Reported measurements

CeC2 (I4/mmm, CaC2 type, tetragonal) | measured | unit cell a = 3.88 Å, c = 6.49 Å
YBa2Cu3O6.5 (tetragonal) | measured | unit cell a = 3.86 Å, c = 11.71 Å
Li5SiN3 (Fm-3m, fluorite type) | measured | unit cell a = 4.68 Å
K2NHSO3 | measured | unit cell a = 7.66 Å, b = 5.7 Å, c = 10.18 Å
Pb2SnSb2S6 (orthorhombic) | measured | unit cell a = 15.22 Å, b = 10.68 Å, c = 3.9 Å
Cs4C60 (bct) | measured | unit cell a = 12.06 Å, c = 11.44 Å
Tl2NaBi(NO2)6 (J2_1 or related structure) | measured | unit cell a = 11.01 Å
SmMnO3 (orthorhombic) | measured | unit cell b = 5.83 Å